When Tl2O (298 K) is measured, the formation enthalpy is -42 kcal/mol.

Researchers measured Rb2O (298 K) and found that its formation enthalpy is -79 kcal/mol.